Laboratory data

Q: What magnetic anisotropy constant has been measured for Li0.55Fe2.45O4 (disordered, 77 K)?
A: -0.016 MJ/m³.

Q: What magnetic anisotropy constant has been measured for Co0.649Ni0.351 (K1; composition converted from mass %, 293 K)?
A: -0.026 MJ/m³.

Task: give the experimental result for BaFe12O19 (M-type hexaferrite, platelets).
Answer: magnetic anisotropy constant 0.33 MJ/m³

Task: give the experimental result for SrFe12O19 (hexagonal).
Answer: magnetic anisotropy constant 0.35 MJ/m³

Q: What magnetic anisotropy constant has been measured for Mn0.54Ga0.46 (P4/mmm, film, L1_0, uniaxial Ku, on Cr (001), 300 K)?
A: 1.1 MJ/m³.

Task: give the experimental result for Mn57Ga43 (P4/mmm, film, L10, Ku, perpendicular, 30 nm film on MgO(001)).
Answer: magnetic anisotropy constant 1.3 MJ/m³

Q: What magnetic anisotropy constant has been measured for Mn1.5Ga (film, L1_0, perpendicular anisotropy, MBE epitaxial film, 298 K)?
A: 2.2 MJ/m³.

Q: What magnetic anisotropy constant has been measured for Co0.649Ni0.351 (K1, 298 K)?
A: -0.026 MJ/m³.

Task: give the experimental result for Ni0.745Fe0.255 (furnace cooled, more nearly disordered, 298 K).
Answer: magnetic anisotropy constant -0.0007 MJ/m³

Q: What magnetic anisotropy constant has been measured for Ni0.8Fe2.2O4?
A: -0.0039 MJ/m³.

Task: give the experimental result for FePt (P4/mmm, L1_0, uniaxial Ku, easy axis c, approximate).
Answer: magnetic anisotropy constant 7 MJ/m³

Q: What magnetic anisotropy constant has been measured for LaCo5 (P6/mmm, CaCu5 type)?
A: 5 MJ/m³.

Task: give the experimental result for Fe2.69Ti0.31O4 (Fd-3m, spinel, K1, 298 K).
Answer: magnetic anisotropy constant -0.018 MJ/m³

Q: What magnetic anisotropy constant has been measured for Ti0.051Fe2.913O4 (K1, 300 K)?
A: -0.01 MJ/m³.

Q: What magnetic anisotropy constant has been measured for SrFe12O19 (M-type hexaferrite, 298 K)?
A: 0.35 MJ/m³.

Q: What magnetic anisotropy constant has been measured for YFe11TiN0.8 (4.2 K)?
A: 1.3 MJ/m³.

Q: What magnetic anisotropy constant has been measured for Fe16N2 (tetragonal, 298 K)?
A: 1.6 MJ/m³.

Q: What magnetic anisotropy constant has been measured for CoPt (L1_0, uniaxial Ku)?
A: 4.9 MJ/m³.

Q: What magnetic anisotropy constant has been measured for Mn1.54Ga (film, perpendicular uniaxial anisotropy, approximate)?
A: 1.5 MJ/m³.

Q: What magnetic anisotropy constant has been measured for Eu0.65Y2.35Ga1.2Fe3.8O12 (film, garnet, uniaxial anisotropy of bubble film)?
A: 0.0008 MJ/m³.

Task: give the experimental result for Co (hexagonal, Ku1, uniaxial, 298 K).
Answer: magnetic anisotropy constant 0.41 MJ/m³

Task: give the experimental result for Bi0.5Ca2.5Fe3.75V1.25O12 (garnet, 293 K).
Answer: magnetic anisotropy constant -0.00016 MJ/m³

Q: What magnetic anisotropy constant has been measured for Fe (K1, 473 K)?
A: 0.03 MJ/m³.

Q: What magnetic anisotropy constant has been measured for Li0.5Fe2.5O4 (inverse spinel, disordered, 77 K)?
A: -0.016 MJ/m³.

Task: give the experimental result for Fe0.8Si0.2 (bcc, approximate value).
Answer: magnetic anisotropy constant 0.008 MJ/m³

Task: give the experimental result for LaCo5 (298 K).
Answer: magnetic anisotropy constant 6.3 MJ/m³

Q: What magnetic anisotropy constant has been measured for Ni (cubic, K1, 298 K)?
A: -0.0055 MJ/m³.

Q: What magnetic anisotropy constant has been measured for BaFe18O27 (hexagonal, K1, 298 K)?
A: 0.34 MJ/m³.

Task: give the experimental result for Mg0.76Mn0.54Fe1.7O4 (195 K).
Answer: magnetic anisotropy constant -0.011 MJ/m³

Task: give the experimental result for Mn3Ge (I4/mmm, D0_22, 298 K).
Answer: magnetic anisotropy constant 0.91 MJ/m³

Task: give the experimental result for SrFe12O19 (K1).
Answer: magnetic anisotropy constant 0.3 MJ/m³

Q: What magnetic anisotropy constant has been measured for Fe0.3Co0.7 (293 K)?
A: -0.043 MJ/m³.